Laboratory data

## TaFe2 (P63/mmc, C14 Laves)
Measured results
melting point: 2050 K

## SbCl3
Measured results
melting point: 347 K

## CuInSe2 (I-42d, tetragonal)
Measured results
melting point: 1260 K

## AgNO3
Measured results
melting point: 483 K

## In (face-centered tetragonal)
Measured results
melting point: 430 K

## V2O5
Measured results
melting point: 961 K

## Mo
Measured results
melting point: 2900 K

## Re (hcp)
Measured results
melting point: 3460 K

## TlAsS2
Measured results
melting point: 578 K

## MgSiO3 (P21/c, low-clinoenstatite)
Measured results
melting point: 1830 K

## Al
Measured results
melting point: 933 K

## CaAl2O4 (approximate)
Measured results
melting point: 1870 K

## Xe (solid, at saturated vapour pressure 0.816 bar)
Measured results
melting point: 161 K

## SiC (incongruent, peritectic)
Measured results
melting point: 3100 K

## NaCl (rock salt)
Measured results
melting point: 1090 K

## CuAg2(PO3)4 (K2Cu(PO3)4 type, incongruent)
Measured results
melting point: 835 K

## InP (F-43m, zincblende, critical analysis of literature data)
Measured results
melting point: 1340 K

## Zn2P2O7 (congruent)
Measured results
melting point: 1290 K

## PF3
Measured results
melting point: 122 K

## U
Measured results
melting point: 1400 K

## ZrO2
Measured results
melting point: 2960 K

## SrCl2
Measured results
melting point: 1150 K

## Tl3AsSe3
Measured results
melting point: 583 K

## In (freezing point)
Measured results
melting point: 430 K

## Na (Im-3m, bcc)
Measured results
melting point: 371 K

## CNCl
Measured results
melting point: 266 K

## FeAl2O4
Measured results
melting point: 2050 K

## Li2Si2O5 (incongruent)
Measured results
melting point: 1310 K

## RbCoF3 (perovskite)
Measured results
melting point: 1150 K

## Ce (δ)
Measured results
melting point: 1070 K

## V2O5 (orthorhombic)
Measured results
melting point: 952 K

## Cu2O (cubic)
Measured results
melting point: 1510 K